Mo3Os (Pm-3n, A15) | experimental | superconducting temperature 12 K
Bi2Sr2CaCu2O8 (Bi-2212, highest reported, ideal formula) | experimental | superconducting temperature 90 K